Laboratory data

- ZnS (to metallic phase; pressure-scale fixed point): transition pressure (measured) 150 kbar